Experimental results

Cu2MnGeS4 (orthorhombic) | measured | unit cell a = 7.62 Å
CaAl2Fe4O10 (monoclinic, pseudocell) | measured | unit cell a = 9.9 Å, b = 14.93 Å, c = 5.28 Å
Mn(NH3)6(SO3F)2 (Fm-3m, K2PtCl6 type) | measured | unit cell a = 11.59 Å
GeBi4Te7 (hexagonal) | measured | unit cell a = 4.352 Å
Ag2Pb5Sb8S18 (fizélyite) | measured | unit cell a = 13.14 Å, b = 19.23 Å, c = 8.72 Å
GdCu4Al8 (I4/mmm, CeMn4Al8 type) | measured | unit cell a = 8.748 Å, c = 5.146 Å
PbTiS3 (tetragonal) | measured | unit cell a = 4.16 Å
Ge2As2Te5 (trigonal) | measured | unit cell a = 4.084 Å, c = 17.01 Å